When NSF is measured, the melting point is -89 °C. When RbV(SO4)2(H2O)12 (cubic alum, melts in its water of crystallization) is measured, the melting point is 64 °C.